Values from experiment

SrY2O4 (298 to 1273 K) by measurement -> linear thermal expansion coefficient 10.8 10⁻⁶/K
InP (F-43m, zincblende) by measurement -> linear thermal expansion coefficient 4.9 10⁻⁶/K
Dy (averaged over directions, 800 K) by measurement -> linear thermal expansion coefficient 12.2 10⁻⁶/K
ZrB2 (ceramic, hot-pressed commercial product, ZrB2 main component, density 5.80 g/cm3) by measurement -> linear thermal expansion coefficient 6.3 10⁻⁶/K
C (graphene, suspended graphene, in the basal plane, 300 K) by measurement -> linear thermal expansion coefficient -7 10⁻⁶/K
Pu (ε, 763 to 823 K) by measurement -> linear thermal expansion coefficient 36.5 10⁻⁶/K
SiC (ceramic, pressureless sintered, density 3.1 g/cm3, 293 to 1273 K) by measurement -> linear thermal expansion coefficient 4.4 10⁻⁶/K
SiO2 (α quartz, 298 to 773 K) by measurement -> linear thermal expansion coefficient 19.35 10⁻⁶/K